Measured properties

| composition | Poisson's ratio, measured |
|---|---|
| BeO (P63mc, wurtzite) | 0.2 |
| TlCl0.7Br0.3 | 0.33 |
| Ni0.508Ti0.492 (austenite, superelastic Nitinol, 296 K) | 0.33 |
| AlAs (stress along [010], transverse strain along [001], along [010], 300 K) | 0.32 |
| Al2O3 (ceramic) | 0.24 |
| LiYF4 | 0.33 |
| Ni (unmagnetised, hard, 293 K) | 0.31 |
| Y2O3 (Raytran commercial grade) | 0.29 |
| Gd (hcp) | 0.25 |
| Mg2Pb (from cubic elastic compliances, -s12/s11, along [100]) | 0.23 |
| Al (polycrystal, polycrystalline average) | 0.36 |
| Si ((100) face) | 0.28 |
| Cu (rolled) | 0.34 |
| CoO (Fm-3m, rock salt, Hill average from single-crystal constants, 303 K) | 0.33 |
| SiO2 (amorphous, substrate, approximate) | 0.17 |
| TiC (Fm-3m, ceramic, NaCl type, hot pressed, porosity below 2%, 296 K) | 0.19 |
| Mg (P63/mmc, hcp (A3)) | 0.28 |
| Ni (Fm-3m, polycrystal, fcc) | 0.3 |
| Hg2Cl2 (tetragonal, Hill average of single-crystal constants, 298 K) | 0.35 |
| Ni80P20 (amorphous, film, nu13, axis 3 = growth direction, electroless film, 303 K) | 0.21 |
| SiC (polycrystal, ambient-pressure value) | 0.16 |
| SiC (primarily alpha) | 0.2 |
| Lu | 0.27 |
| Al2O3 (ceramic, hot pressed, 96% purity, density 3.745 g/cm3, not fully dense) | 0.23 |
| Si3N4 (amorphous, film) | 0.28 |
| Ge (-S12/S11, from single-crystal elastic constants, along [100], 298 K) | 0.25 |
| SiO2 (amorphous, fused silica, 70 K) | 0.16 |
| Pr | 0.29 |
| Ni | 0.33 |
| Al2O3 (α, long fibre, about 10 um diameter) | 0.26 |
| Ge15Se85 (amorphous, 293 K) | 0.29 |